Values from experiment

composition, source, work function [eV]
TiN, measured, 4.6
LaB6 (thermionic (Richardson) value for electron-gun filament), measured, 2.4
BaO (thermionic cathode material), measured, 1.2
W (approximate mid-value of reported values), measured, 4.6